{"formula": "Pr (polycrystal, polycrystalline sample; single crystal shows no order at 4.2 K)", "source": "experimental", "Néel temperature [K]": 25}
{"formula": "KMnF3 (grown from KCl melt)", "source": "experimental", "Néel temperature [K]": 89}
{"formula": "LuFeO3 (orthoferrite)", "source": "experimental", "Néel temperature [K]": 623}
{"formula": "K2NiF4 (K2NiF4 type)", "source": "experimental", "Néel temperature [K]": 97}